Measured properties

Si0.7Ge0.3 (film, -/-- transition, relaxed epilayer, n-type P-doped, apparent activation energy, for divacancy) | experimental | defect level below the conduction band 0.32 eV
GaAs (midgap electron trap, one of two charge states of the same Ti center, for Ti) | experimental | defect level below the conduction band 1 eV
Si (nitrogen-related level, after annealing, for N) | experimental | defect level below the conduction band 0.17 eV
Si (Czochralski-grown, for oxygen-vacancy complex (A centre)) | experimental | defect level below the conduction band 0.17 eV